Values from experiment

As measured, TaB2 (P6/mmm, AlB2 type) is found to have a Vickers hardness of 2500 kgf/mm².